According to lab measurements, CrO3 (orthorhombic, 298 K) has a formation enthalpy of -589.5 kJ/mol.